Values from experiment

As measured, Sr(Mg0.33Sb0.67)O3 (perovskite-type) is found to have a density of 5.9 g/cm³.
NaAlSi2O6(H2O) (analcite, specific gravity) was studied experimentally, and its density equals 2.3 g/cm³.
CdSiO3 (monoclinic, 298 K) was studied experimentally, and its density equals 5.1 g/cm³.
Zr (hcp, about 0.3% Hf impurity suspected) was studied experimentally, and its density equals 6.5 g/cm³.